Experimental results

formula, source, Young's modulus [GPa]
"Ti (α, 298 K)", measured, 112
Pb, measured, 16
B4C (ceramic), measured, 449
"Cu (approximate, sample dependent)", measured, 124